Experimental results

| formula | unit cell, experimental |
|---|---|
| BiCoO3 (P4mm, powder, tetragonal perovskite, 300 K) | a = 3.731 Å, c = 4.725 Å |
| Li2Te (antifluorite) | a = 6.517 Å |
| DyBa2Cu3O7 (average of several reports) | b = 3.89 Å, c = 11.6 Å |
| In2Pd2O7 (Fd-3m, pyrochlore) | a = 9.919 Å |
| Na4(AlSiO4)3(MnO4) (sodalite type) | a = 9.099 Å |
| Pt2Sn3 (hexagonal) | a = 4.334 Å, c = 12.96 Å |
| Cs2Hg3Se4 (orthorhombic) | a = 12.047 Å, b = 6.465 Å, c = 14.771 Å |
| K3Fe2Se4 | a = 7.433 Å, b = 11.341 Å, c = 12.016 Å |
| HgBa2CaCu2O6 (tetragonal, unspecified oxygen excess) | a = 3.859 Å |
| TlSr2CaCu2O7 (P4/mmm, tetragonal) | a = 3.786 Å, c = 12.104 Å |
| ErFe11Ti (I4/mmm, ThMn12 type) | a = 8.46 Å, c = 4.77 Å |
| LaAlO3 (hexagonal axes) | a = 5.365 Å, c = 13.11 Å |
| KH2AsO4 (I-42d, tetragonal, 420 K) | a = 7.652 Å, c = 7.205 Å |
| C (P63mc, graphite) | a = 2.461 Å, c = 6.709 Å |
| BaYb0.5Ta0.5O3 (Pm-3m, cubic perovskite) | a = 4.17 Å |
| AgYbS2 (Fm-3m, cubic NaCl type) | a = 5.491 Å |
| GeNiPd (PbFCl type) | a = 3.595 Å, c = 6.272 Å |
| Tl2Se | a = 8.54 Å, c = 12.71 Å |
| NaPO3 (Maddrell salt) | a = 15.3 Å, b = 6.96 Å, c = 7.05 Å |
| BaMoO4 (I41/a, scheelite) | a = 5.56 Å, c = 12.76 Å |
| NdS (Fm-3m, NaCl type) | a = 5.715 Å |
| DyMn2O5 (298 K) | c = 5.688 Å |
| AgCa2Ta3O10 (I4/mmm) | a = 3.869 Å, c = 29.37 Å |
| Ti2Ga (P63/mmc, Ni2In type, approximate composition) | a = 4.51 Å, c = 5.5 Å |